Reported measurements

Experiment gives Al2Si2O5(OH)4 (kaolin) a density of 2.6 g/cm³.

Experiments find that Pb2As2O7 (orthorhombic, 288 K) has a density of 6.85 g/cm³.

Experiments find that Na4BaB2Ti2Si10O30 (leucosphenite, monoclinic) has a density of 3.07 g/cm³.

Experiment gives Zr (hexagonal, 273 K) a density of 6.5 g/cm³.